{"formula": "LaPO4 (monoclinic)", "source": "measured", "unit cell": "a = 6.825 Å, b = 7.057 Å, c = 6.482 Å"}
{"formula": "PbYb2Se4 (CaFe2O4 type)", "source": "measured", "unit cell": "b = 14.64 Å, c = 4.08 Å"}
{"formula": "CuTe2I (monoclinic)", "source": "measured", "unit cell": "a = 8.672 Å, b = 4.881 Å, c = 16.493 Å"}
{"formula": "YS (Fm-3m, NaCl type)", "source": "measured", "unit cell": "a = 5.466 Å"}
{"formula": "Al6Fe (orthorhombic)", "source": "measured", "unit cell": "a = 6.492 Å, b = 7.437 Å, c = 8.788 Å"}
{"formula": "V2C (β, at 31 at.% C)", "source": "measured", "unit cell": "a = 2.88 Å, c = 4.57 Å"}
{"formula": "CoO (Fm-3m, NaCl type, 295 K)", "source": "measured", "unit cell": "a = 4.267 Å"}
{"formula": "U0.85Pu0.15 (α-U, 15 wt% Pu, 298 K)", "source": "measured", "unit cell": "a = 2.862 Å, b = 5.856 Å, c = 4.963 Å"}